Values from experiment

Q: What unit cell has been measured for Co2Pu (cF24)?
A: a = 7.08 Å.